Values from experiment

composition, source, reflectance [%]
"Fe2O3 (at 589 nm, hematite, maximum over orientations, anisotropic)", measured, 27.5
"Fe2O3 (at 546 nm, hematite, R1, maximum for polarised light, in air)", measured, 30
"Ti (at 400 nm, electron-beam melted, polished, rms roughness 0.18 um, 298 K)", measured, 34.7
"MgFe2O4 (at 650 nm, magnesioferrite, natural mineral, may contain Fe2+, Mn, Al, Ti)", measured, 16
"ZnS (F-43m, at 640 nm, sphalerite, natural mineral)", measured, 16.2
"Cr (film, at 649 nm, 76 nm film evaporated on silver, 298 K)", measured, 53.8
"Cu6Fe2SnS8 (P-4m2, at 640 nm, mawsonite, R2, polished section)", measured, 29
Ga (at 589 nm), measured, 71.3
"Pt7Cu (Fm-3m, at 650 nm, kitagohaite, Ca7Ge type)", measured, 70.1
"NiAsS (at 470 nm, gersdorffite)", measured, 53.7
"Pb3Sb8S15 (C2/c, at 640 nm, fülöppite, R2, higher polarised reflectance)", measured, 36.4
"NiS (at 600 nm, millerite, maximum)", measured, 58
GaP (at 206.6 nm), measured, 58.3
"Be (at 650 nm, polished surface, 293 K)", measured, 47.5
"Ag (film, at 546.1 nm, sputtered)", measured, 94
"Fe3O4 (at 370 nm, magnetite, mean of many measurements on natural ore, in air, unpolarised)", measured, 20.6
"GeO2 (P42/mnm, at 470 nm, argutite (rutile type))", measured, 11.6
"Ag3AuSe2 (at 420 nm, fischesserite, Rmin, average of two)", measured, 29.1
"Si3N4 (amorphous, at 206.6 nm, noncrystalline)", measured, 19
"Cu (film, at 600 nm)", measured, 92.6
"RbF (at 55400 nm, reststrahlen peak maximum, 298 K)", measured, 70
"Ni (at 650 nm, mirror-like surface, 298 K)", measured, 65.9
"Ni18Bi3AsS16 (at 650 nm, arsenohauchecornite, tetragonal, R2, higher of two polarised values)", measured, 51.6
"Cu3AsS4 (at 588 nm, enargite, natural mineral, As partly replaced by Sb, least principal value)", measured, 24.1
"CoAs3 (skutterudite, red light, natural mineral)", measured, 51
"NH4Cl (at 23000 nm, solid, residual-ray band)", measured, 3.8
"Ag (Fm-3m, at 589 nm, ccp)", measured, 94
"Fe3O4 (magnetite, visible light)", measured, 21.1
"CaCO3 (at 10000 nm, calcite, polished surface)", measured, 12
"Mo (Im-3m, at 5000 nm, bcc)", measured, 97.2
"CuSbS2 (Pnma, at 580 nm, chalcostibite, R1, natural mineral)", measured, 35.5
"Au (at 700 nm, fcc)", measured, 96.7